Reported measurements

composition & method & mean surface energy [J/m²] \\
\hline
MgO (total surface energy, extrapolated to 0 K, 0 K) & experiment & 1 \\
UO2 (ceramic, Cu auxiliary liquid, stoichiometry uncertain, 1773 K) & experiment & 0.34 \\
Cr (bcc, best value, extrapolated to 0 K, 0 K) & experiment & 2.3 \\
Fe (crystal-vapour) & experiment & 1.9 \\